Values from experiment

Al (polycrystal, Hill average of single-crystal elastic constants, 298 K) was studied experimentally, and its Poisson's ratio equals 0.342. Dy (hcp) was studied experimentally, and its Poisson's ratio equals 0.243. Ir (Fm-3m, fcc, annealed, 298 K) was studied experimentally, and its Poisson's ratio equals 0.262. MgO (polycrystal, hot-pressed, specimen density 3.574 g/cm3, flatwise flexural mode, 298 K) was studied experimentally, and its Poisson's ratio equals 0.188. Si3N4 (ceramic, 293 K) was studied experimentally, and its Poisson's ratio equals 0.28. As measured, Nb (Im-3m, bcc, 293 K) is found to have a Poisson's ratio of 0.38. Cu0.706Zn0.294 (70-30 brass by weight) was studied experimentally, and its Poisson's ratio equals 0.331. WC (hexagonal) was studied experimentally, and its Poisson's ratio equals 0.22. As measured, Lu2O3 (1269 K) is found to have a Poisson's ratio of 0.289. Ba8Cu5Ge41 (298 K) was studied experimentally, and its Poisson's ratio equals 0.28. As measured, BeO (ceramic, 99.5% BeO, density 2.87 g/cm3) is found to have a Poisson's ratio of 0.26. As measured, NaCl (Fm-3m, rock salt, Hill average of measured single-crystal constants, 300 K) is found to have a Poisson's ratio of 0.256. As measured, ZnS (β) is found to have a Poisson's ratio of 0.32. Ge30Se70 (amorphous, 293 K) was studied experimentally, and its Poisson's ratio equals 0.264. Cu (fcc) was studied experimentally, and its Poisson's ratio equals 0.343. Ca (α (fcc)) was studied experimentally, and its Poisson's ratio equals 0.31.